Measured properties

formula	Young's modulus (measured) [GPa]
Ba8Al15Si31 (clathrate, sample B, 298 K)	105.4
BN (ceramic, along c, 573 K)	23.9